Experimental results

formula & method & core-level binding energy [eV] \\
\hline
Pb (5d5/2, for Pb) & experiment & 18.1 \\
Fe (L1 (2s), relative to Fermi level, for Fe) & experiment & 842.7 \\
MnB2 (powder, B 1s, C 1s reference at 284 eV, for B) & experiment & 188.4 \\
V (2s, relative to Fermi level, for V) & experiment & 626.7 \\
Ta2O5 (film, 4f5/2, for Ta) & experiment & 28.7 \\
Al(OH)3 (gibbsite, 2p, for Al) & experiment & 74.1 \\
Co3O4 (2p1/2, for Co) & experiment & 794.5 \\
KNCS (1s, for N) & experiment & 398.5 \\
Th (5d3/2, for Th) & experiment & 95 \\
K3V(NO)(CN)5 (N 1s, NO group, for N) & experiment & 400.6 \\
CsI (3p3/2, for Cs) & experiment & 996.5 \\
Ti (2p3/2, for Ti) & experiment & 453.9 \\
CsI (5s1/2, for Cs) & experiment & 23.6 \\
Ta (film, 4f7/2, for Ta) & experiment & 22.2 \\
Cs (4s, relative to vacuum level, for Cs) & experiment & 233.9 \\
Sr (3d3/2, for Sr) & experiment & 136 \\
C (1s, for C) & experiment & 285 \\
V (3p1/2, for V) & experiment & 37.2 \\
Sn (3d5/2, for Sn) & experiment & 485.1 \\
Ce (4d5/2, for Ce) & experiment & 108 \\
LiSO2F (film, 2p doublet, upper line, component of mixed surface layer on Li, LiPF6 electrolyte, for S) & experiment & 171.5 \\
MnO2 (α, 2p3/2, first of two components, H+ form, for Mn) & experiment & 642 \\
MoS2 (film, 2p3/2 (lower line of 2p doublet), sputtered coating with surface oxidation, for S) & experiment & 162 \\
Na2SeO3 (3d5/2, for Se) & experiment & 58.5 \\
CoOOH (O 1s, average of database entries, for O) & experiment & 530.5 \\
LiOH (film, 1s, component of mixed surface layer on Li, LiPF6 electrolyte, for O) & experiment & 531.9 \\
Na2WO4 (1s, for Na) & experiment & 1071.3 \\
NaCl (1s, for Na) & experiment & 1071.6 \\
Ag (3d5/2, for Ag) & experiment & 368.1 \\
Fe2O3 (film, Fe 2p, fitted component of mixed oxide scale on steel oxidised at 600 C, for Fe) & experiment & 711.3 \\
KI (4d5/2, for I) & experiment & 49 \\
W2N (film, fcc, 1s, in W-Si-N film with 2.6 at.% Si, for N) & experiment & 397.2 \\